What is the band gap of LiGaGe₂Se₆? It is about 2.64 eV.

Take the band gap of BaGa₂GeSe₆ to be approximately 2.22 eV.